Laboratory data

TmAu2 (I4/mmm, polycrystal, MoSi2 type) | experimental | magnetic order antiferromagnetic